Values from experiment

As measured, MoC (approximate) is found to have a melting point of 2690 °C. As measured, MoC (fcc) is found to have a melting point of 2577 °C. As measured, Mg2Nb2O7 (approximate) is found to have a melting point of 1510 °C. SiO2 was studied experimentally, and its melting point equals 1724 °C. As measured, Zr4Si3 (incongruent) is found to have a melting point of 2225 °C. K5B8O14F (incongruent) was studied experimentally, and its melting point equals 754 °C. As measured, H2S2O7 is found to have a melting point of 36 °C. Na4V10O27 was studied experimentally, and its melting point equals 581 °C. WC (approximate) was studied experimentally, and its melting point equals 2770 °C. As measured, Pb2SnSb2S6 (orthorhombic, congruent) is found to have a melting point of 677 °C. As measured, K5Zr2F13 (incongruent) is found to have a melting point of 854 °C. As measured, SiO is found to have a melting point of 1700 °C. OsO4 (monoclinic) was studied experimentally, and its melting point equals 39.5 °C. BN (h-BN, graphite-like, under nitrogen) was studied experimentally, and its melting point equals 3000 °C. KZr2F9 was studied experimentally, and its melting point equals 620 °C. As measured, MgO (cubic) is found to have a melting point of 2852 °C.